Values from experiment

## Ta0.7HfZrTi (polycrystal, as-cast, arc-melted)
Experimental results
Young's modulus: 77 GPa

## SiC (ceramic, porosity 0 to 5%, 294 K)
Experimental results
Young's modulus: 469 GPa

## ZrO2 (ceramic)
Experimental results
Young's modulus: 201 GPa

## TiB2 (refractory fibre)
Experimental results
Young's modulus: 510 GPa